Experimental results

As measured, TiBr4 (298 K) is found to have a standard entropy of 58 cal/(mol K). As measured, KO2 (298 K) is found to have a standard entropy of 29.3 cal/(mol K). PbS (298 K) was studied experimentally, and its standard entropy equals 21.8 cal/(mol K). IBr (298 K) was studied experimentally, and its standard entropy equals 33 cal/(mol K). KAlSi3O8 (P-1, maximum microcline, 298 K) was studied experimentally, and its standard entropy equals 51.13 cal/(mol K). As measured, PbCO3 (BaCO3 type, 298 K) is found to have a standard entropy of 31.3 cal/(mol K). As measured, Na2SO4 (V, 298 K) is found to have a standard entropy of 35.73 cal/(mol K). MnSi (298 K) was studied experimentally, and its standard entropy equals 11.096 cal/(mol K). (NH4)Al(SO4)2(H2O)12 (298 K) was studied experimentally, and its standard entropy equals 166.6 cal/(mol K). As measured, B (crystalline boron, 298 K) is found to have a standard entropy of 1.403 cal/(mol K). CaAl2SiO6 (Ca-Al pyroxene) was studied experimentally, and its standard entropy equals 35 cal/(mol K). As measured, HBO2 (monoclinic, 298 K) is found to have a standard entropy of 9 cal/(mol K).